By experiment, one obtains for HgBr2 a melting point of 509.15 K.

Measurements on KF (Fm-3m, rocksalt) yield a melting point of 1119 K.

Measurements on MnCl2(H2O)4 yield a melting point of 331 K.

By experiment, one obtains for SnS (Pnma, orthorhombic) a melting point of 1155 K.

Measurements on MnSi2 (tetragonal) yield a melting point of 1417 K.

Measurements on Mo (bcc) yield a melting point of 2880 K.

Measurements on BeI2 yield a melting point of 743 K.

Measurements on W (approximate value) yield a melting point of 3650 K.